Experimental results

By experiment, one obtains for Al2SiO5 (sillimanite, mean over the six bonds of site Al1, for Al-O) a bond length of 1.912 Å.

Measurements on Cu (Fm-3m, fcc, for Cu-Cu) yield a bond length of 2.5509 Å.

Measurements on Ca0.75Y0.25S1.125 (Fm-3m, powder, NaCl type, mean cation-S distance, cation vacancies, prepared at 1200 C, for (Ca,Y)-S) yield a bond length of 2.827 Å.

By experiment, one obtains for VO2 (monoclinic, short V-V distance within pairs, for V-V) a bond length of 2.62 Å.

Measurements on ICl (α, second of two non-equivalent molecules, for I-Cl) yield a bond length of 2.44 Å.

Measurements on CuSO4(H2O)5 (equatorial Cu-O in elongated CuO6 octahedron, for Cu-O) yield a bond length of 1.97 Å.

Measurements on ZnGeN2 (Pna21, wurtzite-related, mean of 4 bonds, for Ge-N) yield a bond length of 1.89 Å.

Measurements on NaF (for Na-F) yield a bond length of 2.34 Å.

By experiment, one obtains for KCl (for K-Cl, 298 K) a bond length of 3.1464 Å.

By experiment, one obtains for CaCu1.75P2 (I4/mmm, ThCr2Si2 type, for P-P) a bond length of 2.25 Å.

Measurements on BeSe (for Be-Se) yield a bond length of 2.2 Å.

Measurements on CaB3O5(OH) (P21/c, fabianite, shortest Ca-O distance, for Ca-O) yield a bond length of 2.37 Å.